Laboratory data

Cu (Fm-3m, fcc, 4.2 K) was studied experimentally, and its elastic constant C12 equals 124.9 GPa.
Cu (Fm-3m, fcc, 298 K) was studied experimentally, and its elastic constant C12 equals 122.5 GPa.
As measured, CaF2 (adiabatic, 298 K) is found to have an elastic constant C12 of 44 GPa.
As measured, Gd3Ga5O12 (garnet, 293 K) is found to have an elastic constant C12 of 114.9 GPa.
Fe (cubic, 298 K) was studied experimentally, and its elastic constant C12 equals 141 GPa.
As measured, Nd is found to have an elastic constant C12 of 24.6 GPa.
Bi2Sr2CaCu2O8 (error above 10%, 298 K) was studied experimentally, and its elastic constant C12 equals 78.9 GPa.
NaI (Fm-3m, NaCl structure, adiabatic, 298 K) was studied experimentally, and its elastic constant C12 equals 8.8 GPa.
Mg0.9865In0.0135 (P63/mmc, hcp, adiabatic, 298 K) was studied experimentally, and its elastic constant C12 equals 26.26 GPa.
Co79Al10W11 (Co3(Al,W), γ', at liquid helium temperature) was studied experimentally, and its elastic constant C12 equals 172 GPa.
ZnO (P63mc, wurtzite) was studied experimentally, and its elastic constant C12 equals 121 GPa.
As measured, AlN (film, sputtered c-axis-oriented polycrystalline film) is found to have an elastic constant C12 of 122 GPa.
Co (P63/mmc, hcp, 73 K) was studied experimentally, and its elastic constant C12 equals 166.2 GPa.
As measured, Nb (300 K) is found to have an elastic constant C12 of 138.7 GPa.
As measured, SrCl2 (Fm-3m) is found to have an elastic constant C12 of 16.4 GPa.
Co79Al10W11 (Pm-3m, L12, 5 K) was studied experimentally, and its elastic constant C12 equals 172 GPa.
As measured, ZnSe (cubic, 298 K) is found to have an elastic constant C12 of 50.2 GPa.
As measured, AlSb is found to have an elastic constant C12 of 43 GPa.
As measured, Au (cubic, 298 K) is found to have an elastic constant C12 of 162 GPa.
As measured, Be (P63/mmc, α (Mg type, hcp)) is found to have an elastic constant C12 of 24 GPa.
As measured, Fe3Al (298 K) is found to have an elastic constant C12 of 131 GPa.
As measured, ZnO (hexagonal, 298 K) is found to have an elastic constant C12 of 120 GPa.
Rb (140 K) was studied experimentally, and its elastic constant C12 equals 2.57 GPa.
As measured, NaCl (293 K) is found to have an elastic constant C12 of 12.4 GPa.